{"formula": "Y2O3", "source": "experimental", "formation enthalpy [kJ/mol]": -1908.5}
{"formula": "Cs2U2O7 (evaluated selection from several discrepant measurements, 298.15 K)", "source": "experimental", "formation enthalpy [kJ/mol]": -3220}
{"formula": "CsBr (298 K)", "source": "experimental", "formation enthalpy [kJ/mol]": -395}
{"formula": "CdSe (α, second-law evaluation of vapour pressures, 298.15 K)", "source": "experimental", "formation enthalpy [kJ/mol]": -144.1}
{"formula": "Cu2S (α, 298.15 K)", "source": "experimental", "formation enthalpy [kJ/mol]": -79.5}
{"formula": "Be3N2 (hexagonal, 298.15 K)", "source": "experimental", "formation enthalpy [kJ/mol]": -571.1}
{"formula": "UAs2 (298 K)", "source": "experimental", "formation enthalpy [kJ/mol]": -251}
{"formula": "Ni3Sn2 (293 K)", "source": "experimental", "formation enthalpy [kJ/mol]": -155}
{"formula": "PbS (cubic, 298 K)", "source": "experimental", "formation enthalpy [kJ/mol]": -98.3}
{"formula": "KCl (sylvite, 298 K)", "source": "experimental", "formation enthalpy [kJ/mol]": -436.7}
{"formula": "ZnS (sphalerite, 298.15 K)", "source": "experimental", "formation enthalpy [kJ/mol]": -205.98}
{"formula": "Na2S2O3(H2O)5 (298 K)", "source": "experimental", "formation enthalpy [kJ/mol]": -2602}
{"formula": "Rb2O2 (298 K)", "source": "experimental", "formation enthalpy [kJ/mol]": -472}
{"formula": "Ti7O13 (298 K)", "source": "experimental", "formation enthalpy [kJ/mol]": -6178}
{"formula": "CaF2 (298.15 K)", "source": "experimental", "formation enthalpy [kJ/mol]": -1215}
{"formula": "SbI3 (BiI3 type)", "source": "experimental", "formation enthalpy [kJ/mol]": -100}